Values from experiment

composition & method & superconducting temperature [K] \\
\hline
ErRh4B4 & experiment & 8.6 \\
MgB2 (P6/mmm, film, 100-150 nm film on c-cut 6H-SiC, hybrid physical-chemical vapour deposition) & experiment & 41 \\
PbGd0.2Mo6S8 & experiment & 15 \\
YBa2Cu3O7 (oxygen content 7-x) & experiment & 90 \\